Laboratory data

[lab-measured] Be3Al2Si6O18 (P6/mcc, at 589 nm, beryl (emerald), synthetic emerald, Linde, in the basal plane): refractive index = 1.574
[lab-measured] LiTaO3 (at 633 nm, 3m, along c): refractive index = 2.18